Laboratory data

[measured] FeCr2O4 (chromite, cubic, 298 K): standard entropy = 34.9 cal/(mol K)
[measured] As2O3 (Fd-3m, arsenolite, 298.15 K): standard entropy = 25.6 cal/(mol K)
[measured] AlNH4(SO4)2 (298 K): standard entropy = 51.7 cal/(mol K)
[measured] PdO (298 K): standard entropy = 9.3 cal/(mol K)
[measured] Nd2O3 (includes estimated low-temperature extrapolation, 298.15 K): standard entropy = 36.92 cal/(mol K)
[measured] CaSO4 (α-soluble form, 298 K): standard entropy = 25.9 cal/(mol K)
[measured] NbN (298 K): standard entropy = 10.5 cal/(mol K)
[measured] Ca(ClO4)2(H2O)4 (298 K): standard entropy = 103.6 cal/(mol K)
[measured] NiS0.84 (298 K): standard entropy = 11.7 cal/(mol K)
[measured] EuCl3 (298.15 K): standard entropy = 34.43 cal/(mol K)
[measured] NbC (Fm-3m, NaCl type, 298 K): standard entropy = 8.38 cal/(mol K)
[measured] Co(IO3)2(H2O)2 (298 K): standard entropy = 64 cal/(mol K)
[measured] Al (298 K): standard entropy = 6.75 cal/(mol K)
[measured] ZnCl2: standard entropy = 25.5 cal/(mol K)
[measured] Ca2MgSi2O7 (akermanite, 298 K): standard entropy = 50 cal/(mol K)
[measured] Ba2Si3O8 (298 K): standard entropy = 63.6 cal/(mol K)